Reported measurements

## Na (sublimation enthalpy to atoms at 298 K, 298 K)
Experimental results
cohesive energy: 108.16 kJ/mol

## C (enthalpy of formation of gaseous atoms at 298 K, 298 K)
Experimental results
cohesive energy: 716.7 kJ/mol

## Au (atomisation enthalpy at 298.15 K, 298.15 K)
Experimental results
cohesive energy: 366 kJ/mol

## Os (atomization enthalpy at 0 K, 0 K)
Experimental results
cohesive energy: 788 kJ/mol

## S (standard enthalpy of atomisation, 298 K)
Experimental results
cohesive energy: 278.8 kJ/mol

## W (enthalpy of atomization at 25 C, 298 K)
Experimental results
cohesive energy: 849 kJ/mol

## Si (Fd-3m, diamond structure)
Experimental results
cohesive energy: 450 kJ/mol

## W (standard enthalpy of atomisation, 298 K)
Experimental results
cohesive energy: 849.4 kJ/mol

## Sc (enthalpy of sublimation at 25 C, 298 K)
Experimental results
cohesive energy: 376 kJ/mol

## K (enthalpy of atomisation at 298 K, 298 K)
Experimental results
cohesive energy: 89 kJ/mol

## Mg (enthalpy of atomization at 298 K, 298 K)
Experimental results
cohesive energy: 146 kJ/mol

## La (atomisation enthalpy)
Experimental results
cohesive energy: 435 kJ/mol